Q: What diffusion coefficient has been measured for Cu0.83Ni0.17 (partial (intrinsic) chemical diffusion coefficient, for Ni, 1333 K)?
A: 1.7e-10 cm²/s.

Q: What diffusion coefficient has been measured for C (Fd-3m, diamond, effective, trap-limited, deuterium from RF plasma, 2e18 cm-3 boron, homoepitaxial, for H, 563 K)?
A: 9.3e-14 cm²/s.

Q: What diffusion coefficient has been measured for Cu0.775Zn0.225 (intrinsic chemical diffusion coefficient at marker plane, 22.5% Zn, for Cu, 1058 K)?
A: 2.2e-09 cm²/s.

Q: What diffusion coefficient has been measured for Cu0.991In0.009 (intrinsic diffusion coefficient, for In, 1005 K)?
A: 1.5e-10 cm²/s.